Experimental results

## Fe80P16C3B1 (amorphous, metallic glass)
Lab-measured results
Vickers hardness: 835 kgf/mm²

## Al2O3 (hexagonal, microhardness)
Lab-measured results
Vickers hardness: 2100 kgf/mm²

## Cu3SbS4 (famatinite)
Lab-measured results
Vickers hardness: 363 kgf/mm²

## CrSi (cubic)
Lab-measured results
Vickers hardness: 1000 kgf/mm²

## Mo0.998Pt0.002 (186 K)
Lab-measured results
Vickers hardness: 241 kgf/mm²

## Pr (polycrystal, approximate, evaluated value, 298 K)
Lab-measured results
Vickers hardness: 40 kgf/mm²

## TiC (TiC grain core within sintered TiC-40%Ni-20%Mo cermet)
Lab-measured results
Vickers hardness: 2900 kgf/mm²

## SiO2 ((1010) face, 10 um diagonal)
Lab-measured results
Vickers hardness: 1230 kgf/mm²

## Ba8Ni3Si43 (Pm-3n, clathrate-I)
Lab-measured results
Vickers hardness: 720 kgf/mm²

## V (Im-3m, bcc)
Lab-measured results
Vickers hardness: 165 kgf/mm²

## Pb4FeSb6S14 (jamesonite, natural mineral, 100 g load, granular allotriomorphic sections)
Lab-measured results
Vickers hardness: 99 kgf/mm²

## Sn8Hg (γ2, phase in dental amalgam)
Lab-measured results
Vickers hardness: 15 kgf/mm²